compound	Curie-Weiss temperature (measured) [K]
CePdSn	-68
CeSn3 (Curie-Weiss fit below 3 K only)	-6.8